Reported measurements

Pb | measured | elastic constant C11 55 GPa